Task: give the experimental result for GaP (zincblende, drift, 300 K).
Answer: hole mobility 135 cm²/(V s)